FeF3 (298 K) | measured | formation enthalpy -983.2 kJ/mol
BaF2 (298 K) | measured | formation enthalpy -1208 kJ/mol
Mg2SiO4 (forsterite, 298.15 K) | measured | formation enthalpy -2170.4 kJ/mol
MgO (microcrystalline, fine-grained, 298 K) | measured | formation enthalpy -597.98 kJ/mol
YbCl3 | measured | formation enthalpy -963.7 kJ/mol
FeSiO3 (clinoferrosilite, 298.15 K) | measured | formation enthalpy -1195.1 kJ/mol
TiB2 (298 K) | measured | formation enthalpy -304.2 kJ/mol
KIO3 (298 K) | measured | formation enthalpy -501.4 kJ/mol